Values from experiment

[measured] MgZn (25 g load, platelets in alloy solidified by rapid pressurization, 51.5 at.% Zn): microindentation hardness = 316 kgf/mm²
[measured] Mo (projected-area hardness from both Knoop diagonals, 0.98 N load, high-purity metal): microindentation hardness = 224 kgf/mm²
[measured] ZrB2 (load 30 g): microindentation hardness = 2252 kgf/mm²
[measured] TiGe: microindentation hardness = 1218 kgf/mm²
[measured] CaF2 (Fm-3m, fluorite): microindentation hardness = 248 kgf/mm²
[measured] TaSi2 (P6222, ceramic, C40, 100 g load, hot-pressed): microindentation hardness = 1560 kgf/mm²
[measured] Ti0.8Sc0.2C (TiC with 20 mol% ScC): microindentation hardness = 5680 kgf/mm²
[measured] Ce3Si2 (load 40-100 g): microindentation hardness = 460 kgf/mm²
[measured] HfSi2 (Cmcm, ZrSi2 type, 50 g load): microindentation hardness = 930 kgf/mm²
[measured] Cu2GeS3 (tetragonal, usually 50 g load): microindentation hardness = 464 kgf/mm²
[measured] WC (120 g load): microindentation hardness = 1800 kgf/mm²
[measured] Mo (along [110]): microindentation hardness = 157 kgf/mm²